Experimental results

- Ni2HfAl (Fm-3m, Cu2MnAl type): unit cell (measured) a = 6.081 Å
- Pu3S4 (I-43d, cubic, Th3P4 type): unit cell (measured) a = 8.4 Å